Measured properties

LuFe4B (CeCo4B type) by measurement -> magnetic order ferromagnetic
GdH0.1 (α, hcp) by measurement -> magnetic order ferromagnetic
Fe2O3 (R-3c, hematite, below Morin temperature of about 260 K) by measurement -> magnetic order antiferromagnetic
BiFeO3 (rhombohedrally distorted perovskite, G-type, canted) by measurement -> magnetic order antiferromagnetic
NiS (hexagonal) by measurement -> magnetic order antiferromagnetic
NiAs2O6 by measurement -> magnetic order antiferromagnetic
Fe3(PO4)2(H2O)8 (vivianite) by measurement -> magnetic order antiferromagnetic
YBa2Cu3O6 (Cu spins, non-superconducting) by measurement -> magnetic order antiferromagnetic